URhGe has no energy gap: it is a metal.

AsRh is metallic, so its energy gap is 0 eV.